Measured properties

GaAs (300 K) by measurement -> band gap 1.47 eV
In0.15Ga0.85As (direct, strain relieved, Varshni fit extrapolated to 0 K, photoreflectance, 0 K) by measurement -> band gap 1.28 eV
CdSnP2 (I-42d, chalcopyrite) by measurement -> band gap 1.16 eV
HgBr2 by measurement -> band gap 3.3 eV
LiNbO3 (film) by measurement -> band gap 4.2 eV
Rb2Fe4Se5 (I4/m, iron-vacancy-ordered 245 phase, direct, antiferromagnetic phase, optical conductivity) by measurement -> band gap 0.45 eV
FeP2 (ceramic, thermal gap, approximate, resistivity vs temperature, 550 to 800 K) by measurement -> band gap 0.4 eV
KI (Fm-3m, rocksalt, direct, Γ15(3/2)-Γ1 interband threshold, optical absorption, 80 K) by measurement -> band gap 6.3 eV
GaP (F-43m, sphalerite, indirect, minimum at X, 300 K) by measurement -> band gap 2.26 eV
BaMnSnS4 (orthorhombic) by measurement -> band gap 1.9 eV
GaAs (extrapolated to 0 K from temperature-dependence fit, 0 K) by measurement -> band gap 1.52 eV
SiC (R3m, 33R, indirect, exciton energy gap, free-exciton binding energy not added, low temperature, optical absorption and luminescence) by measurement -> band gap 3.0 eV
ZnTe (direct) by measurement -> band gap 2.23 eV
Si (rounded to two digits, 298 K) by measurement -> band gap 1.1 eV
GaN (approximate) by measurement -> band gap 3.4 eV
VO2 (semiconducting phase) by measurement -> band gap 0.65 eV
Sb2Te3 (R-3m, indirect, p-type, corrected for free-carrier absorption, optical absorption, 300 K) by measurement -> band gap 0.21 eV
InSb (film, extrapolated to 0 K from Hall data above 275 K, epilayer on GaAs, intrinsic carrier activation, 0 K) by measurement -> band gap 0.23 eV
CsI (Tl-activated scintillator, 300 K) by measurement -> band gap 6.1 eV
CdTe (exciton ground state plus binding energy, reflection, 4.2 K) by measurement -> band gap 1.6 eV
MgEr2S4 (monoclinic) by measurement -> band gap 2.38 eV
TmSe0.32Te0.68 (Fm-3m, rocksalt) by measurement -> band gap 0.17 eV
Cu2CdSnSe4 by measurement -> band gap 0.96 eV
GaN (F-43m, film, zincblende, optical transmission and reflection, 298 K) by measurement -> band gap 3.21 eV